When Ti (β, for H, 1173 to 1293 K) is measured, the activation energy of diffusion is 0.37 eV.
When Na (for Na) is measured, the activation energy of diffusion is 0.44 eV.
Researchers measured ZrO2 (film, oxide layer on Zr, for O, 573 to 659 K) and found that its activation energy of diffusion is 1.2 eV.
When GaAs (for Zn, 1023 to 1273 K) is measured, the activation energy of diffusion is 3 eV.